TlSr2Ca0.4Y0.6Cu2O7 (Tl1212, maximum of Y series) | measured | superconducting temperature 80 K
La1.85Ca0.15CuO4 (maximum vs doping, x approx 0.15) | measured | superconducting temperature 24 K
YPt2 (Laves) | measured | superconducting temperature 0.5 K
Fe0.09Co0.19Ni0.11Rh0.27Ir0.33Zr2 (I4/mcm, CuAl2 type) | measured | superconducting temperature 7.8 K
Mo4Pt (Pm-3n, A15) | measured | superconducting temperature 4.6 K
Nd1.2Ba1.8Cu3O7.10 (tetragonal 1-2-3, onset) | measured | superconducting temperature 54 K
URu2Si2 (approximate, sample dependent) | measured | superconducting temperature 1.2 K
CaC6 (Ca-intercalated graphite) | measured | superconducting temperature 12 K